Measured properties

By experiment, one obtains for YAlO3 (perovskite) a melting point of 1913 °C.

Measurements on K2TiF6 yield a melting point of 909 °C.